composition & method & Néel temperature [K] \\
\hline
CsCoBr3 & experiment & 28 \\
CsNiCl3 & experiment & 4.8 \\
Tm (P63/mmc, hcp) & experiment & 58 \\
Mn1.98Ga0.02O3 (upper of two transitions) & experiment & 78 \\